Values from experiment

When La2O3 (P-3m1, hexagonal, lanthania type) is measured, the density is 6510 kg/m³.

Researchers measured Na2CO3 (323 to 373 K) and found that its density is 2510 kg/m³.